Laboratory data

FeOOH (δ, for Fe, 80 K) by measurement -> hyperfine field 525 kOe
Y3Fe5O12 (tetrahedral Fe3+, for Fe, 78 K) by measurement -> hyperfine field 460 kOe